Laboratory data

Researchers measured CaCO3 (calcite) and found that its transverse speed of sound is 3.5 km/s.
Researchers measured Al2O3 (isotropic average from single-crystal moduli, 800 K) and found that its transverse speed of sound is 6.21 km/s.
When MnO (293 K) is measured, the transverse speed of sound is 3.59 km/s.
When Cd (hexagonal, polarised along [010], along [100], 293 K) is measured, the transverse speed of sound is 2.01 km/s.
Researchers measured KMg3AlSi3O10(OH)2 (phlogopite, displacement along [100]; density 2.82 g/cm3, along [010]) and found that its transverse speed of sound is 5.19 km/s.
When (ZrO2)0.88(Y2O3)0.12 (Fm-3m, fluorite, Hill average from single-crystal constants, 298 K) is measured, the transverse speed of sound is 3.77 km/s.
Researchers measured SiO2 (P42/mnm, stishovite, isotropic average from elastic moduli, 298 K) and found that its transverse speed of sound is 7.36 km/s.
Researchers measured Al2O3 (isotropic average from single-crystal moduli, 1800 K) and found that its transverse speed of sound is 5.78 km/s.
Researchers measured CaSO4 (polycrystal, anhydrite, pore-free evaporite rock, mean value) and found that its transverse speed of sound is 3.47 km/s.
Researchers measured MnTe (hexagonal, in 40 kOe magnetic field, 81 K) and found that its transverse speed of sound is 1.83 km/s.
When TeO2 (paratellurite, shear polarisation along [1-10], along [110]) is measured, the transverse speed of sound is 0.62 km/s.
When LiF (along [111], 293 K) is measured, the transverse speed of sound is 4.16 km/s.
When Mg1.76Fe0.24SiO4 (olivine) is measured, the transverse speed of sound is 4.8 km/s.
When KAl3Si3O10(OH)2 (muscovite) is measured, the transverse speed of sound is 3.41 km/s.
When CaSO4 (anhydrite, isotropic polycrystalline average) is measured, the transverse speed of sound is 3.37 km/s.
When CaMgSi2O6 (diopside, displacement along [-101], along [101]) is measured, the transverse speed of sound is 4.45 km/s.
When TiB2 (ceramic, typical polycrystalline ceramic, density 4.48 g/cm3) is measured, the transverse speed of sound is 7.31 km/s.
Researchers measured Mg2SiO4 (Pnma, olivine, Hill average from single-crystal elastic constants, 298 K) and found that its transverse speed of sound is 5.015 km/s.
Researchers measured PbMoO4 (I41/a, tetragonal, along [100]) and found that its transverse speed of sound is 1.96 km/s.
Researchers measured MgSiO3 (akimotoite) and found that its transverse speed of sound is 5.89 km/s.
When Sn (approximate) is measured, the transverse speed of sound is 1.7 km/s.
Researchers measured Mg1.7Fe0.3SiO4 (Pnma, polycrystal, olivine structure, bulk density 3.386 g/cm3) and found that its transverse speed of sound is 4.68 km/s.
When FeAl2O4 (Fd-3m, spinel, along [001]) is measured, the transverse speed of sound is 5.585 km/s.
Researchers measured Pb0.50Sn0.50Te (Fm-3m, NaCl type, polarised along [001], along [110], 298 K) and found that its transverse speed of sound is 1.344 km/s.